Reported measurements

Researchers measured SrCoO3 (perovskite, from unit-cell volume) and found that its density is 5.605 g/cm³.
Researchers measured Bi2Se3 (R-3m, tetradymite) and found that its density is 7.51 g/cm³.
When Cs2Ga6Ge3Se14 (trigonal, calculated from X-ray cell) is measured, the density is 4.854 g/cm³.
Researchers measured MgSO4(H2O)7 and found that its density is 1.64 g/cm³.
When BaCl2(H2O)2 (monoclinic, 298 K) is measured, the density is 3.1 g/cm³.
Researchers measured Li2SiF6 (hexagonal) and found that its density is 2.8 g/cm³.
Researchers measured EuOF and found that its density is 7.37 g/cm³.
When HfAl is measured, the density is 9.042 g/cm³.